Laboratory data

Ti0.55Rh0.45 (P4/mmm, CuAu I type, annealed 1190 to 1300 C) by measurement -> unit cell a = 4.27 Å, c = 3.33 Å
CeMn8.45Ni3.55 (I4/mmm, ThMn12 type) by measurement -> unit cell a = 8.684 Å, c = 4.863 Å
HoNiGe3 (SmNiGe3 type) by measurement -> unit cell a = 21.434 Å, b = 4.038 Å, c = 4.047 Å
HBO2 (monoclinic, HBO2-II) by measurement -> unit cell a = 7.132 Å, b = 8.852 Å, c = 6.772 Å
Ga (γ) by measurement -> unit cell b = 13.56 Å, c = 5.19 Å
ZrN (cubic) by measurement -> unit cell a = 4.57 Å
LiAg3O2 by measurement -> unit cell a = 5.974 Å, b = 9.945 Å, c = 5.694 Å
Pr0.9Rh4Sb10.2Sn1.8 (Im-3, filled skutterudite) by measurement -> unit cell a = 9.254 Å
Rb2GeF6 (P-3m1, trigonal) by measurement -> unit cell a = 5.82 Å, c = 4.79 Å
ZrS2 (hexagonal) by measurement -> unit cell a = 3.667 Å, c = 5.817 Å
RuTi (Pm-3m, CsCl type) by measurement -> unit cell a = 3.06 Å
Cu10.4Bi12.6S24 (cuprobismutite, synthetic) by measurement -> unit cell a = 17.52 Å, b = 3.93 Å, c = 15.26 Å
SiO2 (P42/mnm, stishovite) by measurement -> unit cell a = 4.181 Å, c = 2.666 Å
Dy3Ni13B2 (P6/mmm, 298 K) by measurement -> unit cell a = 4.949 Å
HoPdIn (P-62m, Fe2P type) by measurement -> unit cell a = 7.629 Å, c = 3.788 Å
Nd(Nd0.03Fe0.70Mo0.27)12 by measurement -> unit cell a = 8.632 Å, c = 4.822 Å
RbC60 (body-centred orthorhombic, 298 K) by measurement -> unit cell a = 9.138 Å, b = 10.107 Å, c = 14.233 Å
Y3Co0.40Fe4.20Si0.40O12 (Ia-3d, garnet) by measurement -> unit cell a = 12.349 Å
MgFe2O4 (Fd-3m, spinel) by measurement -> unit cell a = 8.37 Å
Cu7In3 (γ, D8_1-3, approximate composition, phase stable above 610 C) by measurement -> unit cell a = 9.24 Å
Sn3As2 by measurement -> unit cell a = 4.09 Å
Lu (P63/mmc, hcp) by measurement -> unit cell a = 3.505 Å, c = 5.553 Å
KNa2 (P63/mmc, MgZn2 type (C14)) by measurement -> unit cell a = 7.5 Å, c = 12.3 Å
YNi9In2 (P4/mbm, superstructure to Ce(Mn0.55Ni0.45)11 type) by measurement -> unit cell a = 8.216 Å, c = 4.827 Å